Measurements on Bi (298 K) yield a Debye temperature of 116 K.
Measurements on Fe2O3 (R-3c, polycrystal, α-Al2O3 type (trigonal), elastic, 298 K) yield a Debye temperature of 641 K.
Measurements on La (β, fcc) yield a Debye temperature of 142 K.
Measurements on Fe0.92O (Fm-3m, rock salt, from elastic constants, Hill average, elastic, 298 K) yield a Debye temperature of 441 K.
Measurements on Pt (low-temperature limit, calorimetric, 0 K) yield a Debye temperature of 240 K.
By experiment, one obtains for VNi2Al (Heusler) a Debye temperature of 358 K.
Measurements on Nb (calorimetric) yield a Debye temperature of 275 K.
By experiment, one obtains for Sr8Zn8Ge38 (clathrate, calorimetric) a Debye temperature of 290 K.
By experiment, one obtains for Lu2S3 (R-3c, ε, Al2O3 structure) a Debye temperature of 266 K.
Measurements on H2O (hexagonal ice, calculated from elastic constants, elastic) yield a Debye temperature of 299 K.
By experiment, one obtains for ZnGeAs2 (I-42d, chalcopyrite) a Debye temperature of 310 K.
Measurements on Cl2 (solid, from heat capacity at T near half the Debye temperature, calorimetric) yield a Debye temperature of 115 K.